Experimental results

Experiment gives Al2Si2O5(OH)4 (powder, kaolinite, china clay filler) a refractive index of 1.56. Experiment gives ZnCe(NO3)6(H2O)8 (at 589 nm, least principal value) a refractive index of 1.583.